Experimental results

La3Ga5SiO14 (langasite) | measured | piezoelectric coefficient e11 -0.35 C/m²